Values from experiment

TeO2 (at 633 nm) | measured | refractive index 2.26
NH4Al(SO4)2(H2O)12 (Pa-3, at 431 nm) | measured | refractive index 1.4692
ZnCa(OH)2SiO3 (at 589 nm, clinohedrite, single value for biaxial crystal) | measured | refractive index 1.667
Fe3(AsO4)2(H2O)8 (C2/m, at 589 nm, parasymplesite, middle principal value) | measured | refractive index 1.66
Mg7Si8O22F2 (at 589 nm, cummingtonite, monoclinic, middle principal value) | measured | refractive index 1.59
NaFe9(PO4)6(OH)10(H2O)5 (at 589 nm, kidwellite, least principal value) | measured | refractive index 1.787
SiC (at 4000 nm, cubic β) | measured | refractive index 2.508
Mn9Si4O16(OH)2 (at 589 nm, sonolite, biaxial crystal) | measured | refractive index 1.778
Fe3Al2(SiO4)3 (at 589 nm) | measured | refractive index 1.83
(NH4)3HP2O7(H2O)1 (P-1, at 589 nm, triclinic, least principal value) | measured | refractive index 1.494
LiAlSi2O6 (at 589 nm, spodumene, pale purple gem) | measured | refractive index 1.665
HAl(UO2)4(PO4)4(H2O)16 (at 589 nm, sabugalite, tetragonal, single value) | measured | refractive index 1.582
Cd (at 600 nm, thin-film databook value) | measured | refractive index 1.13
Na2Mg(SO4)2(H2O)4 (at 589 nm, bloedite) | measured | refractive index 1.486
CaCl2 (at 589 nm, hydrophilite, greatest principal value) | measured | refractive index 1.613
KGd(WO4)2 (at 1060 nm, from Sellmeier fit, middle principal value) | measured | refractive index 2.01